Experimental results

formula, source, diffusion prefactor D0 [cm²/s]
CsI (for Cs), experimental, 18
GaAs (for Te), experimental, 0.04
"Al (polycrystal, for Sm, 723 to 903 K)", experimental, 3.45e-07
InAs (for Hg), experimental, 1.45e-05